composition, source, unit cell
UO2 (face-centered cubic), measured, a = 5.47 Å
"HoCo2B2 (I4/mmm, 298 K)", measured, c = 9.253 Å
AgNO3 (orthorhombic), measured, "a = 6.993 Å, b = 7.329 Å, c = 10.11 Å"
Ni50.3Mn28.5Ga21.2 (14M martensite), measured, "a = 6.02 Å, b = 5.81 Å, c = 5.49 Å"
"Ba3TiNb4O15 (P4bm, tetragonal tungsten bronze)", measured, "a = 12.54 Å, c = 4.01 Å"
TiCu2 (VAu2 type), measured, b = 7.95 Å
CaHfO3 (orthorhombic), measured, b = 7.94 Å
DyGeAl (DyGeAl type), measured, "a = 4.091 Å, b = 10.46 Å, c = 5.902 Å"
"TiAs (P63/mmc, α, γ'-MoC type, 45 at.% Ti)", measured, a = 3.65 Å
"Ni2MnGa (tetragonal martensite, axes of the cubic L21 cell, 4.2 K)", measured, "a = 5.92 Å, c = 5.566 Å"
"Nb5Si3 (I-42m, α)", measured, "a = 6.56 Å, c = 11.88 Å"
Mg2Ho7Si6O23(OH)3 (R3c), measured, "a = 10.44 Å, c = 35.92 Å"
"Pb182Ag45Cu20As117S390 (lengenbachite, H component subcell of misfit layer structure)", measured, "b = 3.9 Å, c = 6.38 Å"
"KMn8O16 (I4/m, cryptomelane)", measured, "a = 9.84 Å, c = 2.85 Å"
"SiO2 (P3121, powder, α-quartz, 78 K)", measured, "a = 4.903 Å, c = 5.4 Å"
AgSbTe2 (LiFeO2 type), measured, a = 6.078 Å